{"formula": "FeBe5 (cubic fcc, MgCu2 type)", "source": "experimental", "unit cell": "a = 5.878 Å"}
{"formula": "PbHfS3 (orthorhombic)", "source": "experimental", "unit cell": "c = 13.928 Å"}
{"formula": "BeS (F-43m, sphalerite, 298 K)", "source": "experimental", "unit cell": "a = 4.865 Å"}
{"formula": "TaS3 (orthorhombic, normal form)", "source": "experimental", "unit cell": "a = 36.804 Å, c = 3.34 Å"}
{"formula": "CrB (orthorhombic (ξ))", "source": "experimental", "unit cell": "c = 2.93 Å"}
{"formula": "Na6AmO6 (powder, Li6ReO6 type, hexagonal)", "source": "experimental", "unit cell": "a = 5.76 Å, c = 16.1 Å"}
{"formula": "Cr1.91Fe0.09Al (298 K)", "source": "experimental", "unit cell": "a = 2.988 Å, c = 8.671 Å"}
{"formula": "(La0.20Sm0.20Dy0.21Er0.20Nd0.19)2O3 (polycrystal, B-type monoclinic, 2189 K)", "source": "experimental", "unit cell": "a = 14.433 Å, b = 3.711 Å, c = 9.026 Å"}
{"formula": "Mg2Al2Si8O20(OH)2(H2O)8 (powder, palygorskite, monoclinic)", "source": "experimental", "unit cell": "a = 5.242 Å, b = 17.848 Å, c = 13.286 Å"}
{"formula": "CaSiO3 (pseudowollastonite, triclinic)", "source": "experimental", "unit cell": "a = 6.9 Å, b = 11.78 Å, c = 19.65 Å"}
{"formula": "Nb3Te4", "source": "experimental", "unit cell": "a = 10.671 Å, c = 3.647 Å"}
{"formula": "S (trigonal (unstable))", "source": "experimental", "unit cell": "a = 10.9 Å, c = 4.27 Å"}
{"formula": "Co2(OH)3Br (α, botallackite type)", "source": "experimental", "unit cell": "a = 5.612 Å, b = 6.452 Å, c = 5.944 Å"}
{"formula": "AgZn (P-3, powder, ζ, 50 at.% alloy)", "source": "experimental", "unit cell": "a = 7.636 Å, c = 2.82 Å"}
{"formula": "Cs2KPrCl6 (Fm-3m, elpasolite (cubic K2NaAlF6 type))", "source": "experimental", "unit cell": "a = 11.309 Å"}
{"formula": "Ti0.108Co0.892 (αCo (fcc))", "source": "experimental", "unit cell": "a = 3.582 Å"}
{"formula": "SmOF (R-3m, rhombohedral, hexagonal axes)", "source": "experimental", "unit cell": "a = 3.907 Å, c = 19.45 Å"}
{"formula": "Si (diamond, 290 K)", "source": "experimental", "unit cell": "a = 5.42 Å"}
{"formula": "NiAs2 (rammelsbergite, marcasite type)", "source": "experimental", "unit cell": "a = 4.757 Å, b = 5.797 Å, c = 3.542 Å"}
{"formula": "K3C60 (Fm-3m, fcc, cryolite structure)", "source": "experimental", "unit cell": "a = 14.24 Å"}
{"formula": "NaSmTiO4 (P4/nmm)", "source": "experimental", "unit cell": "a = 3.761 Å, c = 12.634 Å"}
{"formula": "Sm5Fe2B6H8.0 (R-3m, 298 K)", "source": "experimental", "unit cell": "a = 5.438 Å, c = 24.46 Å"}
{"formula": "TiVNbMoTaW", "source": "experimental", "unit cell": "a = 3.209 Å"}
{"formula": "SmBa2Cu4O8 (124)", "source": "experimental", "unit cell": "a = 3.872 Å, b = 3.886 Å, c = 27.308 Å"}